{"formula": "Si (substitutional Fe0 component only, depth profile, for Fe, 703 K)", "source": "experimental", "diffusion coefficient [cm²/s]": 8.3e-09}
{"formula": "WSi2 (for As, 1073 K)", "source": "experimental", "diffusion coefficient [cm²/s]": 3.3e-12}
{"formula": "Ag2S (interdiffusion, about 5 mol% concentration difference, for Cu, 693 K)", "source": "experimental", "diffusion coefficient [cm²/s]": 1.65e-05}
{"formula": "Ba2YCu3O6.768 (chemical diffusion, reduction step, averaged composition, for O, 873 K)", "source": "experimental", "diffusion coefficient [cm²/s]": 3.3e-06}
{"formula": "Ti (β, for O, 1223 K)", "source": "experimental", "diffusion coefficient [cm²/s]": 1.6e-07}
{"formula": "KBr (solute listed as H2, for H, 873 K)", "source": "experimental", "diffusion coefficient [cm²/s]": 0.00055}
{"formula": "Ge (for As, 923 K)", "source": "experimental", "diffusion coefficient [cm²/s]": 4.8e-13}
{"formula": "Ni (approximate value, for Ni, 773 K)", "source": "experimental", "diffusion coefficient [cm²/s]": 5.2e-20}
{"formula": "Mg (chemical diffusion, 0.01 at.% Pu, for Pu, 693 K)", "source": "experimental", "diffusion coefficient [cm²/s]": 6.1e-11}
{"formula": "Ag (for O, 1123 K)", "source": "experimental", "diffusion coefficient [cm²/s]": 2.3e-05}
{"formula": "Al2O3 (ruby, doped with 0.5 mass% Cr, for Cr, 1473 K)", "source": "experimental", "diffusion coefficient [cm²/s]": 5.81e-14}
{"formula": "SiO2 (amorphous, film, high As concentration, in argon, for As, 1373 K)", "source": "experimental", "diffusion coefficient [cm²/s]": 3.5e-15}
{"formula": "NiS (P63/mmc, NiAs type, self-diffusion, perpendicular to cleavage plane, for S, along c, 1153 K)", "source": "experimental", "diffusion coefficient [cm²/s]": 3.5e-11}
{"formula": "Si (extrinsic n-type, doped with 1e20 P per cm3, for Fe, 973 K)", "source": "experimental", "diffusion coefficient [cm²/s]": 4e-11}
{"formula": "Si (effective, P-doped 8e14 cm-3, intrinsic at temperature, for Co, 973 K)", "source": "experimental", "diffusion coefficient [cm²/s]": 1.1e-05}